Experimental results

## Ca6Al2(OH)12(SO4)3(H2O)26 (P31c, ettringite)
Experimental results
unit cell: a = 11.26 Å, c = 21.48 Å